Reported measurements

- AlN (P63mc, wurtzite, E1 (Γ5)): zone-centre LO phonon (experimental) 114 meV
- Si (298 K): zone-centre LO phonon (experimental) 64 meV